Laboratory data

Experiments find that Nb (673 K) has a linear thermal expansion coefficient of 7.83 10⁻⁶/K.

Experiments find that Ba8Ni3Si43 (Pm-3n, type-I clathrate, 100 to 300 K) has a linear thermal expansion coefficient of 8.1 10⁻⁶/K.